[experimental] NH4CdCl3 (orthorhombic): unit cell = a = 8.96 Å, b = 14.87 Å, c = 3.97 Å
[experimental] Mg2Pb (Fm-3m, anti-fluorite, 298 K): unit cell = a = 6.815 Å